Values from experiment

[measured] CaP4O11 (mean over all PO4 tetrahedra, for P-O): bond length = 1.539 Å